Co (P63/mmc, polycrystal, hcp) was studied experimentally, and its shear modulus equals 82 GPa.
As measured, Ni (Fm-3m, fcc) is found to have a shear modulus of 74 GPa.
As measured, Y2SiO5 (C2/c, ceramic, X2) is found to have a shear modulus of 47 GPa.
As measured, Cu (polycrystal, well annealed, 298 K) is found to have a shear modulus of 48 GPa.
SiO2 (amorphous, fused quartz) was studied experimentally, and its shear modulus equals 30 GPa.
As measured, SiO2 (α-quartz, isotropic average, constant electric field, 298 K) is found to have a shear modulus of 44 GPa.
Ce (Fm-3m, γ, fcc, 300 K) was studied experimentally, and its shear modulus equals 14 GPa.
As measured, Al (773 K) is found to have a shear modulus of 18 GPa.
As measured, Mg is found to have a shear modulus of 17 GPa.
Fe (Im-3m, bcc, along [111], 298 K) was studied experimentally, and its shear modulus equals 59 GPa.
As measured, Al2O3 (R-3c, corundum) is found to have a shear modulus of 162 GPa.
As measured, K (treated as isotropic solid) is found to have a shear modulus of 1.7 GPa.
Cu50Zr50 (amorphous, metallic glass) was studied experimentally, and its shear modulus equals 31 GPa.
Ni (Fm-3m, A1 (fcc)) was studied experimentally, and its shear modulus equals 83 GPa.
Cu (300 K) was studied experimentally, and its shear modulus equals 48 GPa.
NaCl was studied experimentally, and its shear modulus equals 15 GPa.